Values from experiment

Task: give the experimental result for K2Si4O9 (at 589 nm, greatest principal value).
Answer: refractive index 1.482

Task: give the experimental result for Mg6Fe(OH)13CO3(H2O)4 (at 589 nm, brugnatellite, in the basal plane).
Answer: refractive index 1.54

Task: give the experimental result for P2O5 (at 589 nm, uniaxial form, in the basal plane).
Answer: refractive index 1.599

Q: What refractive index has been measured for Au (film, at 600 nm, thin film deposited in vacuum)?
A: 0.2.

Task: give the experimental result for AgCl (Fm-3m, at 589 nm, rock salt (B1)).
Answer: refractive index 2.0622

Q: What refractive index has been measured for Na8(AlSiO4)6SO4 (at 589 nm, noselite)?
A: 1.5.

Task: give the experimental result for Te (at 874 nm, hexagonal, in the basal plane).
Answer: refractive index 5.59

Q: What refractive index has been measured for Fe2(MoO4)3(H2O)8 (at 589 nm, ferrimolybdite, greatest principal value)?
A: 1.935.

Q: What refractive index has been measured for BaB2O4 (at 1064 nm, in the basal plane)?
A: 1.6551.

Q: What refractive index has been measured for C (Fd-3m, at 589 nm, diamond, approximate, given for 450-650 nm)?
A: 2.4.

Task: give the experimental result for Na0.16Ca3.84Al5.88Si6.12O24.96Cl0.04 (at 600 nm, scapolite, natural meionite, in the basal plane).
Answer: refractive index 1.5897

Q: What refractive index has been measured for H2O (at 589 nm, ordinary hexagonal ice, in the basal plane)?
A: 1.309.

Q: What refractive index has been measured for Na(NH4)(PO3OH)(H2O)4 (P-1, at 589 nm, stercorite, least principal value)?
A: 1.439.

Q: What refractive index has been measured for Fe2(SO4)3(H2O)9 (at 589 nm, coquimbite, greatest principal value)?
A: 1.56.

Q: What refractive index has been measured for NaCl (approximate, over main infrared transmission range)?
A: 1.5.

Task: give the experimental result for Al2(SO4)3(H2O)14 (at 589 nm, meta-alunogen, least principal value).
Answer: refractive index 1.469

Task: give the experimental result for C (amorphous, film, at 632 nm, diamond-like carbon, KrF laser-sputtered from graphite, 32% sp2).
Answer: refractive index 2.53

Q: What refractive index has been measured for Si3N4 (amorphous, at 525 nm, approximate, for 500-550 nm)?
A: 2.

Task: give the experimental result for LiIO3 (at 694 nm, along c, 293 K).
Answer: refractive index 1.73

Q: What refractive index has been measured for PbAl3(AsO4)2(OH)5(H2O) (at 589 nm, philipsbornite)?
A: 1.79.

Q: What refractive index has been measured for Ni (at 589 nm)?
A: 1.74.

Q: What refractive index has been measured for CsFe(SO4)2(H2O)12 (at 589 nm, alum)?
A: 1.4838.

Task: give the experimental result for Mn(OH)2 (at 589 nm, pyrochroite, natural mineral, along c).
Answer: refractive index 1.68

Task: give the experimental result for KAl11O17 (at 589 nm, beta alumina, in the basal plane).
Answer: refractive index 1.675

Q: What refractive index has been measured for Al2SiO5 (at 589 nm, kyanite, natural, 0.30% Fe2O3, middle principal value)?
A: 1.7219.

Task: give the experimental result for Al2O3 (at 400 nm, sapphire).
Answer: refractive index 1.78

Q: What refractive index has been measured for Ba0.7Sr0.3TiO3 (film, at 600 nm, sputtered on SiO2/Si, annealed at 750 C)?
A: 2.24.

Task: give the experimental result for C0.6H0.4 (amorphous, film, a-C:H, rf-PECVD).
Answer: refractive index 1.93

Q: What refractive index has been measured for CdGeAs2 (at 10600 nm, tetragonal, along c)?
A: 3.5911.

Task: give the experimental result for ZnS (at 1000 nm, wavelength approximate).
Answer: refractive index 2.29

Q: What refractive index has been measured for Mn2P2O7 (at 589 nm, monoclinic, least principal value)?
A: 1.695.